Reported measurements

Researchers measured Ag2SnFeS4 (at 580 nm, hocartite, apparent extraordinary R'e, section not exactly along c) and found that its reflectance is 22 %.
Researchers measured NiAs (at 400 nm, nickeline, unpolarised light, mean of many measurements, polished natural mineral) and found that its reflectance is 43 %.
When Fe2O3 (at 420 nm, hematite, minimum) is measured, the reflectance is 31 %.
Researchers measured Cu5FeS4 (at 600 nm, bornite, mean over measurements, unpolarised, polished ore) and found that its reflectance is 22 %.
When PbSb2S4 (at 546 nm, zinkenite, in air; composition reported between PbSb2S4 and Pb6Sb14S27, in the basal plane) is measured, the reflectance is 38 %.
Researchers measured PbS (Fm-3m, at 546 nm, galena) and found that its reflectance is 43 %.
When PbSe (at 470 nm, clausthalite, natural mineral, may contain some S) is measured, the reflectance is 55 %.
When Cu5FeS4 (at 1000 nm, bornite, mean over measurements, unpolarised, polished ore) is measured, the reflectance is 36 %.